{"formula": "Al70.4Pd21.2Mn8.4 (icosahedral quasicrystal)", "source": "experimental", "transverse speed of sound [m/s]": 3550}
{"formula": "Zn3As2 (polycrystal)", "source": "experimental", "transverse speed of sound [m/s]": 2020}
{"formula": "Tl", "source": "experimental", "transverse speed of sound [m/s]": 480}
{"formula": "O2 (polycrystal, β, 24.5 K)", "source": "experimental", "transverse speed of sound [m/s]": 605}
{"formula": "SiO2 (quartz, thickness shear mode B, BT cut (rotated Y cut), along normal to BT cut)", "source": "experimental", "transverse speed of sound [m/s]": 5070}
{"formula": "Be (hexagonal, along c)", "source": "experimental", "transverse speed of sound [m/s]": 9380}
{"formula": "Na2CoGeO4 (orthorhombic, along [010])", "source": "experimental", "transverse speed of sound [m/s]": 3230}
{"formula": "Cu0.7Zn0.3 (70Cu:30Zn brass)", "source": "experimental", "transverse speed of sound [m/s]": 2110}
{"formula": "Sn (293 K)", "source": "experimental", "transverse speed of sound [m/s]": 1590}
{"formula": "Be (P63/mmc, α (Mg type, hcp))", "source": "experimental", "transverse speed of sound [m/s]": 8330}
{"formula": "PbIn0.135Mg0.1333Nb0.4017Ti0.33O3 (poled along [001]C, polarised perpendicular to poling, gives c66E, along [100])", "source": "experimental", "transverse speed of sound [m/s]": 2750}
{"formula": "Au (polarised in (100) plane, along [100])", "source": "experimental", "transverse speed of sound [m/s]": 1480}
{"formula": "Zn4Si2O7(OH)2(H2O) (hemimorphite, single observed shear mode, near a-c plane; along = direction cosines, along [-0.584,0.006,-0.812], 298 K)", "source": "experimental", "transverse speed of sound [m/s]": 2960}
{"formula": "Al", "source": "experimental", "transverse speed of sound [m/s]": 3150}
{"formula": "GaP (F-43m, zincblende, polarised along [110], along [111], 300 K)", "source": "experimental", "transverse speed of sound [m/s]": 3470}
{"formula": "NaCN (Fm-3m, cubic, NaCl type (NaCN I), along [111], 293 K)", "source": "experimental", "transverse speed of sound [m/s]": 1530}
{"formula": "KBr (any transverse polarisation, along [001])", "source": "experimental", "transverse speed of sound [m/s]": 1360}
{"formula": "LiNbO3 (quasi-shear mode, along Cartesian y axis, 298 K)", "source": "experimental", "transverse speed of sound [m/s]": 4470}
{"formula": "Ge (slower shear mode, along [110])", "source": "experimental", "transverse speed of sound [m/s]": 2700}
{"formula": "Zn4Si2O7(OH)2(H2O) (hemimorphite, single observed shear mode, near b-c plane; along = direction cosines, along [0.007,-0.965,0.261], 298 K)", "source": "experimental", "transverse speed of sound [m/s]": 2420}
{"formula": "K0.8Na0.2NbO3 (orthorhombic, [001]c-poled multidomain, c44D mode, along [100])", "source": "experimental", "transverse speed of sound [m/s]": 4470}
{"formula": "SiC (ceramic)", "source": "experimental", "transverse speed of sound [m/s]": 7750}
{"formula": "Bi2Sr2CaCu2O8 (ceramic, Bi2212, highly textured, shear polarized along c, in the basal plane, 290 K)", "source": "experimental", "transverse speed of sound [m/s]": 1740}
{"formula": "SiO2 (amorphous)", "source": "experimental", "transverse speed of sound [m/s]": 3760}